Laboratory data

Sr2ZnGe2OS6 (tetragonal, experimental density) | experimental | density 3.61 g/cm³
BaZrO3 | experimental | density 6.26 g/cm³
Ca3Al6Si18O48(H2O)18 (epistilbite) | experimental | density 2.21 g/cm³
Cu (hard-drawn wire, average specific gravity) | experimental | density 8.94 g/cm³
ZrSiO4 (I41/amd, zircon, synthetic) | experimental | density 4.67 g/cm³
Ti (polycrystal, commercial purity, annealed sheet, 293 K) | experimental | density 4.5 g/cm³
PtAl | experimental | density 12.8 g/cm³
CsMoO2F3 (powder, X-ray density) | experimental | density 4.21 g/cm³
TaBe12 | experimental | density 4.18 g/cm³
Pb3CaNa(PO4)3 (P63/m, powder, apatite-type, X-ray density) | experimental | density 5.63 g/cm³
RbGaGeSe4 (orthorhombic, calculated from X-ray cell) | experimental | density 4.419 g/cm³
NiFe2O4 (Fd-3m, spinel, calculated from cell) | experimental | density 5.368 g/cm³
NdB4 | experimental | density 5.83 g/cm³
Pd3S (Ama2, calculated from measured cell) | experimental | density 9.57 g/cm³
Cu1.83Mo3S4 (R-3, CoMo3S4 type, 298 K) | experimental | density 6.24 g/cm³
TiBr4 (298 K) | experimental | density 3.4 g/cm³